Values from experiment

## CrB2
Measured results
Knoop hardness: 2250 kgf/mm²

## TiB2 (ceramic, hot-pressed)
Measured results
Knoop hardness: 3300 kgf/mm²